Reported measurements

- Co (Fm-3m, fcc, pure host, Co59, for Co, 0 K): hyperfine field (measured) 215 kOe
- Fe5C2 (χ, site with largest field, for Fe, 298 K): hyperfine field (measured) 222 kOe
- Ni3Fe (ordered, approximate value, Fe sites in ordered alloy, for Fe): hyperfine field (measured) 272 kOe
- Fe5Si3 (Fe(I) site, for Fe, 85 K): hyperfine field (measured) 230 kOe
- LaFeO3 (orthoferrite, extrapolated to 0 K, for Fe): hyperfine field (measured) 564 kOe
- MgCr2O4 (57Fe probe, for Fe, 0 K): hyperfine field (measured) 131 kOe
- Co0.5Fe0.5Si (approximate, for Fe, 0.037 K): hyperfine field (measured) 20 kOe
- FeO(OH) (γ, for Fe, 4.2 K): hyperfine field (measured) 460 kOe
- Fe2O3 (R-3c, polycrystal, hematite, for Fe, 298 K): hyperfine field (measured) 521 kOe
- Pd1.5MnSb (low-field pattern of two-pattern fit, area fraction 0.49, for Sb, 100 K): hyperfine field (measured) 299 kOe
- Na3Fe5O9 (Fe(3) octahedral site, extrapolated to 0 K, for Fe, 0 K): hyperfine field (measured) 539 kOe
- KFeF4 (extrapolated to 0 K, for Fe): hyperfine field (measured) 540 kOe
- Fe2F5(H2O)2 (Fe2+ site, for Fe): hyperfine field (measured) 41 kOe
- GdIr2 (for Ir, 4.2 K): hyperfine field (measured) 238 kOe
- Fe95Mo5 (α, phase in crystallised Fe72Ni4Mo6B16Si2 glass, for Fe, 298 K): hyperfine field (measured) 335 kOe
- Fe0.983Al0.017 (Fe with no Al in first two neighbour shells, 0.83 wt% Al, for Fe, 298 K): hyperfine field (measured) 330.4 kOe
- Pt0.03Fe0.97 (for Pt): hyperfine field (measured) 1190 kOe
- Ag5Fe3F14 (2(a) site, for Fe, 4.2 K): hyperfine field (measured) 547 kOe
- Fe2O3 (maghemite, for Fe, 298 K): hyperfine field (measured) 506 kOe
- Co (fcc, for Co): hyperfine field (measured) 217 kOe
- Fe0.99Sn0.01 (for Sn): hyperfine field (measured) 81 kOe
- EuTe (Fm-3m, rock-salt, saturation value, Eu2+, Eu-151, for Eu): hyperfine field (measured) 242 kOe
- Fe3O4 (magnetite, spinel, B site, averaged Fe2+/Fe3+ by electron hopping, for Fe, 300 K): hyperfine field (measured) 453 kOe
- FeOOH (α, for Fe, 300 K): hyperfine field (measured) 367 kOe